Laboratory data

Experiment gives MnSiO3 (crystalline, 298 K) a formation enthalpy of -315.7 kcal/mol.

Experiments find that YN (Fm-3m, NaCl type, 298 K) has a formation enthalpy of -71.5 kcal/mol.

Experiments find that Cr3Si (cubic) has a formation enthalpy of -33.7 kcal/mol.

Experiments find that USi (298 K) has a formation enthalpy of -20.2 kcal/mol.

Experiment gives Ba3N2 (298 K) a formation enthalpy of -86.9 kcal/mol.

Experiment gives CrAl4 (298 K) a formation enthalpy of -16.4 kcal/mol.

Experiments find that CoS (precipitated, 291 K) has a formation enthalpy of -22.3 kcal/mol.

Experiments find that NaUO3 (298 K) has a formation enthalpy of -360 kcal/mol.

Experiments find that Na2MoO4 (298 K) has a formation enthalpy of -368 kcal/mol.

Experiment gives CaSiO3 (pseudowollastonite, 298 K) a formation enthalpy of -377.4 kcal/mol.

Experiment gives Mg2OCl2 a formation enthalpy of -312.6 kcal/mol.

Experiment gives LiBr(H2O) a formation enthalpy of -158.4 kcal/mol.

Experiment gives K2Al2Si6O16 (high-temperature sanidine, 298 K) a formation enthalpy of -1891.2 kcal/mol.

Experiments find that MnTe2 (298 K) has a formation enthalpy of -30 kcal/mol.

Experiments find that Mg(NH4)PO4(H2O)6 has a formation enthalpy of -881 kcal/mol.

Experiments find that Ti2O3 (corundum) has a formation enthalpy of -367 kcal/mol.